FeOOH (goethite, approximate, reports vary with sample) by measurement -> Néel temperature 110 °C
FeTiO3 (ilmenite, approximate) by measurement -> Néel temperature -210 °C
FeS (troilite) by measurement -> Néel temperature 325 °C
BiFeO3 (G-type) by measurement -> Néel temperature 370 °C